Measured properties

(NH4)2BeF4 (290 K) by measurement -> elastic constant C12 13.2 GPa
TlBr (cubic, 120 K) by measurement -> elastic constant C12 17.23 GPa
Al63.5Cu24.5Fe12 (icosahedral quasicrystal, 298 K) by measurement -> elastic constant C12 100 GPa
AgGaS2 (tetragonal, 298 K) by measurement -> elastic constant C12 58.4 GPa
MgO (Fm-3m, NaCl type, adiabatic, 298 K) by measurement -> elastic constant C12 95.08 GPa
TiC (cubic, 298 K) by measurement -> elastic constant C12 113 GPa
In (bct, 429.7 K) by measurement -> elastic constant C12 39.1 GPa
MnF2 (200 K) by measurement -> elastic constant C12 82 GPa
C (cubic) by measurement -> elastic constant C12 124 GPa
SiC (P63mc, 6H) by measurement -> elastic constant C12 95 GPa
KAlSi3O8 (microcline, treated as monoclinic, 298 K) by measurement -> elastic constant C12 45 GPa
CaCO3 (R-3c, calcite, 348 K) by measurement -> elastic constant C12 53.56 GPa